{"formula": "Ag3AsO4 (mean Ag-O distance, for Ag-O)", "source": "measured", "bond length [Å]": 2.34}
{"formula": "ZrI4 (γ, shortest (terminal) of three M-X distances in the MX6 octahedron, for Zr-I)", "source": "measured", "bond length [Å]": 2.693}
{"formula": "NaVO2 (long V-V distance, orbitally ordered phase, for V-V)", "source": "measured", "bond length [Å]": 3.015}
{"formula": "Pr1.7Ba1.3Cu3O7 (Pr to O in adjacent CuO2 layer, oxygenated, approximate, for Pr-O)", "source": "measured", "bond length [Å]": 2.47}
{"formula": "Cs2LiCr(CN)6 (for Cr-C, 381 K)", "source": "measured", "bond length [Å]": 2.058}
{"formula": "Cu2.76Mo6S8 (R-3, rhombohedral, shortest distance from M atom in site 1, for Cu-S)", "source": "measured", "bond length [Å]": 2.347}
{"formula": "Th3P4 (I-43d, Th3P4 type, shorter set of four bonds, for Th-P)", "source": "measured", "bond length [Å]": 2.97}
{"formula": "ThO2 (for Th-O)", "source": "measured", "bond length [Å]": 2.424}
{"formula": "K2Se3 (Cmc21, for Se-Se)", "source": "measured", "bond length [Å]": 2.383}
{"formula": "KBaBP2O8 (I-42d, for B-O, 298 K)", "source": "measured", "bond length [Å]": 1.4492}
{"formula": "CsO3 (α, one of two inequivalent O-O bonds, for O-O)", "source": "measured", "bond length [Å]": 1.332}
{"formula": "KNa3Al4Si4O16 (P63, nepheline, mean of T2 tetrahedron, for Si-O)", "source": "measured", "bond length [Å]": 1.612}
{"formula": "LaRu4B4 (P42/n, NdCo4B4 type, shortest metal-metal distance, for Ru-Ru)", "source": "measured", "bond length [Å]": 2.7}
{"formula": "CdLa (CsCl type, for Cd-La)", "source": "measured", "bond length [Å]": 3.38}
{"formula": "CaMg(CO3)2 (dolomite, for C-O)", "source": "measured", "bond length [Å]": 1.284}
{"formula": "NH4Br (CsCl type, distance between ammonium and halide ion centres, for NH4-Br)", "source": "measured", "bond length [Å]": 3.51}
{"formula": "Li2Ca2P6O18(H2O)8 (P-1, shortest Li-O distance, Li(1) site, for Li-O)", "source": "measured", "bond length [Å]": 2.032}
{"formula": "LiFePO4 (Pnma, olivine, shortest of distorted tetrahedron, for P-O)", "source": "measured", "bond length [Å]": 1.524}
{"formula": "NH4HF2 (solid, F...F distance across hydrogen bond in HF2 ion, for F-F)", "source": "measured", "bond length [Å]": 2.275}
{"formula": "Ca5(CrO4)3OH (P63/m, for Cr-O)", "source": "measured", "bond length [Å]": 1.66}
{"formula": "CaWO4 (I41/a, scheelite, four longer of eight Ca-O bonds, for Ca-O)", "source": "measured", "bond length [Å]": 2.48}
{"formula": "In(OH)F2 (C2, In to hydroxyl oxygen, for In-O)", "source": "measured", "bond length [Å]": 2.08}
{"formula": "Zn2Mo3O8 (Mo1-O3 bond, for Mo-O)", "source": "measured", "bond length [Å]": 2.128}
{"formula": "Ca0.98Mn0.93Mg0.09SiO4 (Pnma, olivine, mean of SiO4 tetrahedron, for Si-O)", "source": "measured", "bond length [Å]": 1.635}
{"formula": "K2OsNCl5 (for Os-N)", "source": "measured", "bond length [Å]": 1.61}
{"formula": "PtBi2 (r, pararammelsbergite type, average of six bonds, for Pt-Bi, 298 K)", "source": "measured", "bond length [Å]": 2.76}
{"formula": "MgZn2 (P63/mmc, MgZn2 type (C14), for Zn-Zn)", "source": "measured", "bond length [Å]": 2.567}
{"formula": "AgSCN (for N-C)", "source": "measured", "bond length [Å]": 1.182}
{"formula": "SiO2 (P42/mnm, stishovite (rutile type), for Si-O)", "source": "measured", "bond length [Å]": 1.757}
{"formula": "Mg2SiO4 (Pnma, forsterite, Si-O(3) bond, for Si-O, 1323 K)", "source": "measured", "bond length [Å]": 1.635}
{"formula": "KZr2(AsO4)3 (R-3c, NaZr2(PO4)3 type, for As-O)", "source": "measured", "bond length [Å]": 1.67}
{"formula": "Au (Fm-3m, fcc, for Au-Au, 298 K)", "source": "measured", "bond length [Å]": 2.882}